Experimental results

compound & method & thermal conductivity [W/(m K)] \\
\hline
BeO (ceramic, density 2.8 g/cm3, 2073 K) & experiment & 15 \\
Pt0.899Ir0.101 (approximate, composition converted from wt%, 373 K) & experiment & 31.4 \\
CaCO3 (calcite, along c, 323 K) & experiment & 3.4 \\
GdVO4 (along c, 298 K) & experiment & 10.7 \\
Cu & experiment & 418.68 \\
Mg (573 K) & experiment & 158 \\
Al2O3 (100 K) & experiment & 400 \\
Bi8Sb30Te62 (film, nanocrystalline, 150 nm grains, 298 K) & experiment & 0.6 \\